Experimental results

Researchers measured Cu (conductivity, commercial Cu-ETP grade) and found that its resistivity is 1.79 μΩ cm.

When YbRh2Si2 (approximate total resistivity, 15 K) is measured, the resistivity is 30 μΩ cm.